Values from experiment

compound, source, melting point [K]
GeTe (congruent), measured, 998
Al2O3 (bulk), measured, 2300
"CuGaTe2 (I-42d, chalcopyrite)", measured, 1150
LaPO4, measured, 2320
NbN, measured, 2570
CaK2P2O7, measured, 1450
"H2 (hcp, at triple point)", measured, 14
MnO, measured, 2060
BeAl6O10, measured, 2190
SiB6, measured, 2120
ZnTe, measured, 1570
GaPO4, measured, 1940
K2Si2O5, measured, 1320
Rb, measured, 311
Na4CaSi3O9 (incongruent), measured, 1420
ZnSb, measured, 822